According to lab measurements, FeS2 (Pa-3, pyrite, for Fe-S) has a bond length of 2.27 Å.
In the laboratory, VCl3 (for V-Cl) shows a bond length of 2.45 Å.
In the laboratory, Al2SiO5 (kyanite, mean of six, M3 site, for Al-O) shows a bond length of 1.918 Å.
According to lab measurements, Zn5(OH)8(NO3)2(H2O)2 (C2/m, octahedral Zn(2)-OH, two bonds, for Zn-O) has a bond length of 2.089 Å.
In the laboratory, UAl8Fe4 (I4/mmm, ThMn12 type, for Al-Al) shows a bond length of 2.715 Å.
According to lab measurements, NiSO4(H2O)6 (water H2O(2), second H, for O-H) has a bond length of 0.97 Å.
In the laboratory, MgSO4(H2O)4 (water H2O(2), second H, for O-H) shows a bond length of 0.931 Å.
According to lab measurements, Cs3Tl2Cl9 (terminal Cl, for Tl-Cl) has a bond length of 2.54 Å.
In the laboratory, CaO2(H2O)8 (for O-O) shows a bond length of 1.48 Å.
In the laboratory, TlMnF4 (short axial bond, for Mn-F) shows a bond length of 1.78 Å.
According to lab measurements, Fe2TiO5 (Cmcm, pseudobrookite, four shorter bonds of distorted octahedron, for Fe-O) has a bond length of 1.9 Å.
In the laboratory, Ca2SiO4 (β, mean of distances under 3 A, for Si-O) shows a bond length of 1.63 Å.
According to lab measurements, PbSO4 (anglesite, average over the 12 M-O bonds of the polyhedron, for Pb-O) has a bond length of 2.864 Å.
In the laboratory, AgN(CN)2 (Pnma, orthorhombic, shorter of two Ag-N bonds, for Ag-N) shows a bond length of 2.08 Å.
According to lab measurements, (NH4)3PO4(H2O)3 (mean P-O length in phosphate ion, for P-O) has a bond length of 1.536 Å.
In the laboratory, (Cl3PNPCl3)(VOCl4) (Pbca, for V-O) shows a bond length of 1.61 Å.